Experimental results

composition, source, Young's modulus [GPa]
Al (nominal value for aluminium and its alloys), measured, 71.5